Values from experiment

## NaBaPO4(H2O)9 (P213, nabaphite, calculated from X-ray cell)
Lab-measured results
density: 2.24 g/cm³

## CaAl4O7 (C2/c, grossite)
Lab-measured results
density: 2.86 g/cm³

## NiAs (P63/mmc, nickeline)
Lab-measured results
density: 7.7 g/cm³

## Hf2Si (I4/mcm, C16)
Lab-measured results
density: 11.7 g/cm³

## Cu2ZnSnSe4 (I-42m, stannite, 300 K)
Lab-measured results
density: 5.675 g/cm³

## Be3Al2Si6O18 (beryl, natural emerald, Borur, Colombia)
Lab-measured results
density: 2.7 g/cm³

## ZrSiO4 (I41/amd, zircon)
Lab-measured results
density: 4.67 g/cm³

## MgAl2O4 (theoretical (full) density)
Lab-measured results
density: 3.58 g/cm³

## SrF2 (140 K)
Lab-measured results
density: 4.311 g/cm³

## Co(H2O)2B2P2O8(OH)2(H2O) (monoclinic, calculated from X-ray cell)
Lab-measured results
density: 2.546 g/cm³

## Fe4SiO5(OH)4 (Cm, cronstedtite, calculated from unit cell)
Lab-measured results
density: 3.586 g/cm³

## BaClBr (Eu-doped)
Lab-measured results
density: 4.5 g/cm³

## Fe (alpha)
Lab-measured results
density: 7.87 g/cm³

## Be2(PO4)(OH)(H2O)4 (moraesite, calculated from X-ray cell)
Lab-measured results
density: 1.8 g/cm³

## Eu3Fe5O12 (powder, cubic, 303 K)
Lab-measured results
density: 6.323 g/cm³

## BaAl2Si3O10(H2O)4 (P-421m, edingtonite, tetragonal, natural mineral, Ice River, minor K, Na)
Lab-measured results
density: 2.72 g/cm³

## LiBr (cubic, 298 K)
Lab-measured results
density: 3.47 g/cm³

## Pb (printed as specific gravity)
Lab-measured results
density: 11.35 g/cm³

## SiO2 (amorphous, isotropic solid)
Lab-measured results
density: 2.203 g/cm³

## Ge
Lab-measured results
density: 5.31 g/cm³

## Zr (P63/mmc, alpha, hcp)
Lab-measured results
density: 6.5 g/cm³

## CoB
Lab-measured results
density: 7.29 g/cm³

## VN (film, fcc)
Lab-measured results
density: 6.1 g/cm³

## RbBiSiS4 (monoclinic, 153 K)
Lab-measured results
density: 4.015 g/cm³

## Pt0.823Ru0.177 (composition converted from wt% Ru)
Lab-measured results
density: 19.94 g/cm³

## Mg0.5ZnFe(TeO3)3(H2O)4.5 (P63/m, zemannite, calculated from X-ray cell)
Lab-measured results
density: 4.34 g/cm³

## FeWO4 (ferberite, 298 K)
Lab-measured results
density: 7.517 g/cm³

## Ni (polycrystal, 99.99% pure, annealed)
Lab-measured results
density: 8.91 g/cm³

## Ni11As8 (maucherite, specific gravity of mineral)
Lab-measured results
density: 8 g/cm³

## Be (wire, printed as specific gravity)
Lab-measured results
density: 1.85 g/cm³

## HgGa2Se4 (I-4, direct experimental density, not x-ray)
Lab-measured results
density: 6.1 g/cm³

## C (Fd-3m, diamond, mineral, from specific gravity)
Lab-measured results
density: 3.5 g/cm³